Experimental results

Experiment gives FeCl3 (hexagonal) a melting point of 577 K.
Experiments find that YCl3 has a melting point of 970 K.